compound, source, unit cell
Cu2ZnGeS4 (orthorhombic), measured, a = 7.57 Å
Cs2SnBr6 (J1_1 (K2PtCl6 type)), measured, a = 10.79 Å
"SiO2 (P6222, β-quartz)", measured, "a = 5 Å, c = 5.46 Å"
"Ba3Nd(PO4)3 (I-43d, powder, eulytite)", measured, a = 10.49 Å
Ca3GeO5 (3M), measured, "a = 12.55 Å, b = 7.2 Å, c = 9.52 Å"
"Am6Co7Ga21 (P4/mbm, Ho6Co7Ga21 type)", measured, "a = 16.83 Å, c = 4.2 Å"
"NbH0.89 (orthorhombic, gamma 89.4 deg, 298 K)", measured, "a = 4.83 Å, b = 4.89 Å, c = 3.44 Å"
AgGaGe4Se10 (orthorhombic γ-phase), measured, a = 12.36 Å
"Pd0.4Rh0.6Te2 (Pa-3, polycrystal, pyrite, prepared at 60 kbar, 1000 C)", measured, a = 6.5 Å
"Fe (β, bcc, high-temperature phase)", measured, a = 2.91 Å
Nd3Ni0.5SnS7 (hexagonal), measured, "a = 9.95 Å, c = 6.1 Å"
Na2Nd2Pb6(PO4)6Cl2 (P63/m), measured, "a = 9.95 Å, c = 7.29 Å"
"Mo0.3Tc0.7 (σ, annealed)", measured, "a = 9.51 Å, c = 4.94 Å"
"Ca9SrCO3(PO4)6 (P63/m, H5_7 type)", measured, c = 6.89 Å
"Ba0.65K0.35BiO2.875 (polycrystal, cubic perovskite)", measured, a = 4.3 Å
CrCl2 (orthorhombic distorted rutile), measured, "a = 6.64 Å, b = 5.98 Å, c = 3.48 Å"